Reported measurements

Experiments find that In (film, deposited on cold substrate) has a superconducting temperature of 4.25 K.
Experiments find that Tl2Ba2CuO6 (Tl-2201, near-optimal doping, oxygen content 6+delta) has a superconducting temperature of 85 K.
Experiment gives Y0.5Eu0.5SrBaCu3O6.94 (polycrystal, orthorhombic perovskite, argon-heated then oxygen-annealed) a superconducting temperature of 82.47 K.
Experiment gives YBa2Cu3O7 (orthorhombic, approximate, plateau value for oxygen deficiency 0.0-0.2) a superconducting temperature of 90 K.
Experiments find that YBa2Cu3O7 (ceramic, oxygen content given as 7-x) has a superconducting temperature of 95 K.
Experiment gives HgBa2CaCu2O6 (Hg-1212, highest reported, nominal oxygen content) a superconducting temperature of 128 K.
Experiments find that GdO0.91F0.09FeAs (polycrystal) has a superconducting temperature of 52 K.
Experiments find that Ba0.15La1.85CuO4 (K2NiF4 type) has a superconducting temperature of 30 K.